Experimental results

formula	refractive index (lab-measured)
NaCrSi2O6 (C2/c, at 589 nm, ureyite, least principal value)	1.74
Y3Al5O12 (garnet, Ce-doped)	1.82
Al2SiO5 (sillimanite, single value for birefringent crystal)	1.65
TiO2 (P42/mnm, powder, rutile, pigment, visible)	2.76
Al (film, at 650 nm, thick annealed film)	1.24
Na2ZrSi3O9(H2O)3 (R32, at 589 nm, hilairite, in the basal plane)	1.609
Na2SiO3(H2O)6 (at 589 nm, least principal value)	1.488
KH2PO4 (at 200 nm, along c)	1.563